Measurements on Co2Si (Pnma, C23) yield a density of 7.42 g/cm³.
By experiment, one obtains for Nb (99.53 wt% Nb, 0.35 wt% Ta, 293 K) a density of 8.62 g/cm³.
Measurements on Nd2O3 (given as specific gravity) yield a density of 7.24 g/cm³.
By experiment, one obtains for SiC (ceramic, 0 to 5% porosity) a density of 3.22 g/cm³.
By experiment, one obtains for Pb5(PO4)2(CrO4)2(H2O) (P21/m, embreyite, X-ray density) a density of 6.41 g/cm³.
Measurements on Ru (293 K) yield a density of 12.2 g/cm³.
Measurements on ZrO2 (baddeleyite, approximate, natural mineral) yield a density of 5.73 g/cm³.
By experiment, one obtains for FeCO3 (siderite, from specific gravity) a density of 3.96 g/cm³.